- HfO2 (P42/nmc, tetragonal, fluorite-type cell, at high temperature (1760, unit not stated)): unit cell (experimental) a = 5.15 Å, c = 5.29 Å
- Na3P3O9(H2O)6 (triclinic): unit cell (experimental) a = 7.83 Å, b = 9.53 Å, c = 10.83 Å
- V3Ge (Pm-3n, beta-W type (A15)): unit cell (experimental) a = 4.76 Å
- BeAl2O4 (olivine): unit cell (experimental) b = 9.4 Å
- NaNb3O8 (high-pressure form, Ibam): unit cell (experimental) a = 7.32 Å, b = 10.31 Å, c = 7.04 Å
- Ba2MnUO6 (Fm-3m, (NH4)3FeF6 type): unit cell (experimental) a = 8.52 Å
- Ti3Cu (L1a): unit cell (experimental) a = 4.16 Å, c = 3.59 Å
- Pb4Dy6Si6O24(OH)2 (apatite, hydrothermally synthesized): unit cell (experimental) a = 9.7 Å, c = 6.9 Å
- Nd (P63/mmc, hcp (A3), 293 K): unit cell (experimental) a = 3.66 Å
- Zn2PdO4 (inverse spinel): unit cell (experimental) a = 8.51 Å
- UCo (I213, body-centered cubic): unit cell (experimental) a = 6.36 Å
- CuBr (α, body-centred cubic, 753 K): unit cell (experimental) a = 4.53 Å
- Fe2O3 (maghemite (γ), cubic): unit cell (experimental) a = 8.34 Å
- Kr (Fm-3m, fcc, 77.3 K): unit cell (experimental) a = 5.74 Å
- CoSb (NiAs type): unit cell (experimental) a = 3.88 Å
- BaY0.5Pa0.5O3 ((NH4)3FeF6 type): unit cell (experimental) a = 8.72 Å
- NH4I (P4/nmm, B25 tetragonal, below -42.5 C): unit cell (experimental) a = 6.18 Å, c = 4.37 Å
- Fe2SiO4 (fayalite): unit cell (experimental) a = 10.47 Å, b = 6.09 Å, c = 4.82 Å
- Rb2Sb8S13(H2O)3.28: unit cell (experimental) a = 7.19 Å, b = 25.76 Å, c = 15.97 Å
- ScCl: unit cell (experimental) a = 3.47 Å, c = 26.71 Å
- CdF2: unit cell (experimental) a = 5.39 Å
- Dy2Ru3Ge5 (U2Co3Si5 type): unit cell (experimental) a = 9.78 Å, b = 12.41 Å, c = 5.72 Å
- Gd6MoO12 (Fm-3m, powder, fluorite type, fcc): unit cell (experimental) a = 5.36 Å
- CuGaSiSe4 (tetragonal): unit cell (experimental) c = 10.72 Å